Researchers measured CdS (A1 and E1 not separated, 80 K) and found that its zone-centre LO phonon is 305 cm⁻¹.